Measured properties

composition, source, magnetic order
"HoMnO3 (P63cm, hexagonal)", measured, antiferromagnetic
"CrAs (Pnma, polycrystal, MnP type, incommensurate double helix)", measured, antiferromagnetic
Ho (low-temperature phase), measured, ferromagnetic
"NdNiO3 (perovskite, bulk, low temperature)", measured, antiferromagnetic
"TlFe4Sb12 (Im-3, filled skutterudite)", measured, ferromagnetic
"La0.5Ca0.45Na0.05MnO3 (Pnma, powder, orthorhombic perovskite, Pbnm)", measured, ferromagnetic
"DyNi2B2C (zero-field state, coexists with superconductivity)", measured, antiferromagnetic
"Fe2O3 (R-3c, corundum, weak parasitic ferromagnetism only between 253 and 953 K)", measured, antiferromagnetic
"UIr2Ge2 (Pmmm, low-temperature, Pmmm)", measured, antiferromagnetic
TmNi2B2C (coexisting with superconductivity), measured, antiferromagnetic
"Ni55.5Mn19.5Ga25 (polycrystal, unmodulated martensite (L1_0))", measured, ferromagnetic
"CrI3 (film, bilayer, zero field, layers coupled antiferromagnetically)", measured, antiferromagnetic